compound	linear thermal expansion coefficient (experimental) [10⁻⁶/K]
Cr2O3 (polycrystal, 298 to 1273 K)	8.6
Pt (fcc, 293 to 373 K)	9.1
Sc (P63/mmc, α, close-packed hexagonal, along c, 297 K)	15.3
Sm2Zr2O7 (ceramic)	9.674
Al (technical grade)	24
Se (γ, hexagonal, 293 K)	49
Eu2O3 (one value for both Eu2O3 and Sc2O3, 701 to 1473 K)	9.7
Sn (white)	23.5
ThO2 (mean from room temperature to an upper limit between 1205 and 1580 C)	9.54
Al4.78Si1.22O9.61 (mullite, along b, 1273 to 1673 K)	7.3
Al2O3 (ceramic, 99% purity substrate)	7.2
Ca6Al2(SO4)3(OH)12(H2O)26 (ettringite, along c)	22